formula	transverse speed of sound (measured) [km/s]
Si (Fd-3m, diamond, slow transverse mode, along [110])	4.67
Ta2O5 (film, textured polycrystalline sputtered film)	2.6
Fe2SiO4 (298 K)	3.4
YB66 (Fm-3c, at 10 MHz, along [100], 300 K)	7.9
RbMnF3 (polycrystal, perovskite structure)	2.81
Cu3SbSe4 (298 K)	1.8
BeO (298 K)	7.41
Fe2O3 (R-3c, polycrystal, hematite, 298 K)	4.163